Measured properties

- Ag (4p1/2, for Ag): core-level binding energy (experimental) 63.7 eV
- NH4CuS4 (2p1/2,3/2 unresolved, for S): core-level binding energy (experimental) 162.1 eV
- BaWO4 (powder, 3d5/2, for Ba): core-level binding energy (experimental) 779.16 eV
- MnO2 (2p3/2, for Mn): core-level binding energy (experimental) 642.4 eV
- WC (hexagonal, C 1s, for C): core-level binding energy (experimental) 283.5 eV
- Hf (4f7/2, for Hf): core-level binding energy (experimental) 14.3 eV
- MnMoO4 (powder, 2p1/2, after use as methane oxidation catalyst, for Mn): core-level binding energy (experimental) 652.85 eV
- Cr2O3 (Cr 2p1/2, for Cr): core-level binding energy (experimental) 586.7 eV